According to lab measurements, ErBa2Cu3O7 (orthorhombic YBa2Cu3O7 type, as prepared, oxygen content 7-y, for Er) has an effective paramagnetic moment of 9.93 μB. According to lab measurements, Pr2(SO4)3 (fit at about 561-720 K, above jump in inverse susceptibility, for Pr) has an effective paramagnetic moment of 3.54 μB. In the laboratory, BaCa4(CoN2)2 (Curie-Weiss fit at high temperatures, for Co) shows an effective paramagnetic moment of 3.1 μB. In the laboratory, NdS1.40 (1e+21 carriers per cm³, for Nd) shows an effective paramagnetic moment of 3.46 μB. In the laboratory, CrF3 (for Cr, 90 to 300 K) shows an effective paramagnetic moment of 3.87 μB. In the laboratory, TbRhIn5 (for Tb, along [100]) shows an effective paramagnetic moment of 10.2 μB. According to lab measurements, FeBr2 (for Fe) has an effective paramagnetic moment of 5.62 μB. In the laboratory, EuF3 (Van Vleck paramagnet, typically evaluated at 300 K, for Eu) shows an effective paramagnetic moment of 3.29 μB. According to lab measurements, EuFe4Sb12 (Im-3, filled skutterudite, for Eu) has an effective paramagnetic moment of 8.4 μB. In the laboratory, Ho3Ni7B2 (P63/mmc, for Ho) shows an effective paramagnetic moment of 10.6 μB. In the laboratory, Eu (fit above 145 K, for Eu) shows an effective paramagnetic moment of 8.2 μB. According to lab measurements, MnCl2 (CdCl2 type, for Mn) has an effective paramagnetic moment of 5.73 μB. In the laboratory, (NH4)3Co(NO2)6(H2O)2 (for Co) shows an effective paramagnetic moment of 0.63 μB. In the laboratory, HoAlO3 (powder, Curie-Weiss fit above 650 K, for Ho) shows an effective paramagnetic moment of 11.75 μB. According to lab measurements, Ba2TbBiO6 (polycrystal, monoclinic double perovskite, citrate pyrolysis sample, for Tb) has an effective paramagnetic moment of 8.91 μB. In the laboratory, SmRh4B4 (Curie-Weiss fit with Van Vleck term, for Sm) shows an effective paramagnetic moment of 0.632 μB. In the laboratory, K3CoF6 (for Co, 73 to 299 K) shows an effective paramagnetic moment of 5.65 μB. According to lab measurements, Fe0.28TaS2 (for Fe, in the basal plane) has an effective paramagnetic moment of 4.5 μB. According to lab measurements, Fe(NH3)4Cl2 (for Fe) has an effective paramagnetic moment of 5.45 μB. According to lab measurements, Ce2O3 (apparent moment at room temperature, for Ce, 298 K) has an effective paramagnetic moment of 2.35 μB. According to lab measurements, V3O5 (for V) has an effective paramagnetic moment of 2.51 μB. According to lab measurements, CsTi(SO4)2(H2O)12 (for Ti, 90 K) has an effective paramagnetic moment of 1.55 μB. According to lab measurements, Ho (hcp, for Ho) has an effective paramagnetic moment of 10.8 μB. In the laboratory, SmOs2Si2 (for Sm) shows an effective paramagnetic moment of 0.47 μB. According to lab measurements, Tb (metal, for Tb) has an effective paramagnetic moment of 9.77 μB. According to lab measurements, Ce3Cu4P4O2 (high-temperature fit, for Ce) has an effective paramagnetic moment of 2.33 μB. In the laboratory, DyCo2Ge2 (I4/mmm, for Dy) shows an effective paramagnetic moment of 10.17 μB. According to lab measurements, (NH4)2Co(SO4)2(H2O)6 (high spin, for Co, 80 K) has an effective paramagnetic moment of 4.6 μB. In the laboratory, Sm2(SO4)3(H2O)8 (for Sm) shows an effective paramagnetic moment of 1.67 μB. In the laboratory, Cr2(SO4)3(H2O)6 (for Cr) shows an effective paramagnetic moment of 3.9 μB. According to lab measurements, MnSn2 (I4/mcm, CuAl2 (C16) type, for Mn) has an effective paramagnetic moment of 3.41 μB. According to lab measurements, CoS2 (Pa-3, pyrite, Curie-Weiss fit at high temperatures, for Co) has an effective paramagnetic moment of 1.76 μB.